Measured properties

Task: give the experimental result for KCl ((001) face, extrapolated to 0 K, 0 K).
Answer: surface energy 0.173 J/m²

Q: What surface energy has been measured for Si ((111) face, fracture surface energy)?
A: 1.23 J/m².

Task: give the experimental result for CaF2 ((111) face, fracture energy).
Answer: surface energy 0.51 J/m²

Task: give the experimental result for CaCO3 (R-3c, calcite, cleavage plane, in liquid N2, 77 K).
Answer: surface energy 0.23 J/m²

Task: give the experimental result for KCl ((001) face, extrapolated to 0 K, 0 K).
Answer: surface energy 0.11 J/m²

Q: What surface energy has been measured for Zn ((0001) face, hcp)?
A: 0.575 J/m².

Q: What surface energy has been measured for MgO (Fm-3m, (100) face, NaCl type)?
A: 1.04 J/m².

Q: What surface energy has been measured for BaF2 (Fm-3m, fluorite)?
A: 0.28 J/m².

Task: give the experimental result for MgO (Fm-3m, (001) face, rock-salt).
Answer: surface energy 1.15 J/m²

Task: give the experimental result for SiO2 ((-1011) face, quartz).
Answer: surface energy 0.5 J/m²

Task: give the experimental result for GaAs ((110) face).
Answer: surface energy 0.76 J/m²

Q: What surface energy has been measured for CaCO3 (R-3c, calcite, measured on very cold calcite)?
A: 0.23 J/m².

Task: give the experimental result for LiF ((100) face, in liquid nitrogen, 77 K).
Answer: surface energy 0.34 J/m²

Q: What surface energy has been measured for Ni ((100) face, reported as surface stress, near melting point, in high vacuum, 1492 K)?
A: 1.82 J/m².

Q: What surface energy has been measured for CaF2 ((111) face, 298 K)?
A: 0.45 J/m².

Q: What surface energy has been measured for SrF2 ((111) face)?
A: 0.42 J/m².

Task: give the experimental result for SiO2 ((-1011) face, quartz, 77 K).
Answer: surface energy 0.5 J/m²

Task: give the experimental result for GaAs ((111) face, 1511 K).
Answer: surface energy 0.5 J/m²

Q: What surface energy has been measured for KCl ((100) face, in air, 298 K)?
A: 0.1 J/m².

Task: give the experimental result for LiF ((100) face, authors' chosen value, in liquid nitrogen, 77 K).
Answer: surface energy 0.34 J/m²